Reported measurements

ZnMn3O7(H2O)3 (R-3, chalcophanite, average over coordination shell, for Mn-O) was studied experimentally, and its bond length equals 1.9 Å.

As measured, Si (for Si-Si) is found to have a bond length of 2.3 Å.

K3B3O6 (to shared (ring) oxygen atoms of B3O6 ring, for B-O) was studied experimentally, and its bond length equals 1.4 Å.

LaSrAlO4 (apical O along c, mixed La/Sr site, for La-O, along c) was studied experimentally, and its bond length equals 2.5 Å.